According to lab measurements, Y4Al2O9 (monoclinic) has a melting point of 1940 °C. According to lab measurements, Bi (hexagonal) has a melting point of 271 °C. In the laboratory, NH4HF2 (solid) shows a melting point of 125.6 °C. In the laboratory, Nb0.228V0.772 (minimum of solid-solution melting curve) shows a melting point of 1810 °C.